Laboratory data

[experimental] Zn (298 K): linear thermal expansion coefficient = 30.2 10⁻⁶/K
[experimental] Ni (commercially pure, Nickel 200, 298 K): linear thermal expansion coefficient = 13.3 10⁻⁶/K
[experimental] BaB6 (Pm-3m, CaB6 type): linear thermal expansion coefficient = 6.47 10⁻⁶/K
[experimental] MgF2 (along c, 100 K): linear thermal expansion coefficient = 3.9 10⁻⁶/K